Values from experiment

Ag6.4Hg0.8SiSe6 (cubic β-phase) by measurement -> unit cell a = 10.88 Å
K2C2 (I41/acd) by measurement -> unit cell a = 7.58 Å, c = 14.69 Å
Ti0.4Nb0.6C by measurement -> unit cell a = 4.4 Å
K2NaBi(NO2)6 (J2_1 or related cubic structure) by measurement -> unit cell a = 10.9 Å
SbZr2 (hexagonal) by measurement -> unit cell a = 8.4 Å, c = 5.6 Å
Th2Zn (I4/mcm, C16) by measurement -> unit cell a = 7.61 Å, c = 5.66 Å
TlSr2CuO5 (O5-delta) by measurement -> unit cell a = 3.66 Å, b = 3.79 Å, c = 8.99 Å
MgHg (Pm-3m, CsCl type) by measurement -> unit cell a = 3.45 Å
NH4Br (CsCl type, form stable from -40 to 138 C) by measurement -> unit cell a = 4.05 Å
NbPt3 (β, mP48) by measurement -> unit cell a = 5.54 Å, b = 4.87 Å, c = 27.33 Å
SrRuO3 (orthorhombic perovskite, orthorhombic cell) by measurement -> unit cell a = 5.53 Å, b = 5.57 Å, c = 7.85 Å
Fe2SiO4 (fayalite) by measurement -> unit cell a = 4.8 Å